Measurements on Cs (Fm-3m, Cs-II, fcc, to Cs-III, isomorphous fcc) yield a transition pressure of 4.2 GPa.
By experiment, one obtains for Th (Fm-3m, cF4-Cu, to tI2-In type, 298 K) a transition pressure of 63 GPa.
Measurements on TmSe0.32Te0.68 (semiconductor to metal transition) yield a transition pressure of 1.4 GPa.
Measurements on K (Fm-3m, fcc, to K-III (host-guest structure), 298 K) yield a transition pressure of 22 GPa.
By experiment, one obtains for K (incommensurate (K-III), to oP8-MnP type (K-IV), 298 K) a transition pressure of 54 GPa.
Measurements on BiFeO3 (intermediate high-pressure phase, to orthorhombic Pnma) yield a transition pressure of 11 GPa.
By experiment, one obtains for Se (trigonal, metallization) a transition pressure of 12 GPa.
Measurements on Fe1.01Se (phase transition) yield a transition pressure of 12 GPa.
By experiment, one obtains for Ba (Im-3m, cI2, W type (bcc), to hP2, Mg type (hcp), 298 K) a transition pressure of 5.5 GPa.
Measurements on UAs (Fm-3m, NaCl type, to CsCl type) yield a transition pressure of 20 GPa.
Measurements on Pa (tetragonal, to orthorhombic alpha-uranium structure, 300 K) yield a transition pressure of 77 GPa.
By experiment, one obtains for Sm (to low-symmetry structure) a transition pressure of 33 GPa.